Ni5Zr is a metal (Eg = 0 eV). Nb4NiSi is metallic, so its bandgap is 0 eV.